Experiment gives Si (Pd-related centre, probably Td symmetry, for Pd) a defect level above the valence band of 0.33 eV.
Experiments find that Si (electron-irradiated, Al-doped, for aluminium-related defect (self-interstitial exchanged with substitutional Al)) has a defect level above the valence band of 0.39 eV.
Experiments find that SiC (P63mc, 6H, donor, D0/D+, for V) has a defect level above the valence band of 1.6 eV.
Experiment gives GaAs (deeper Si-related acceptor, LPE material, approximate, for Si) a defect level above the valence band of 0.1 eV.
Experiment gives Si (interstitial, for Mn) a defect level above the valence band of 0.25 eV.
Experiment gives Ge (second of two acceptor levels, for vacancy-oxygen pair) a defect level above the valence band of 0.49 eV.
Experiment gives Si (donor, second configuration, for Fe-In pair) a defect level above the valence band of 0.15 eV.
Experiments find that Si (donor, interstitial Cr-substitutional Au pair, for CrAu pair) has a defect level above the valence band of 0.35 eV.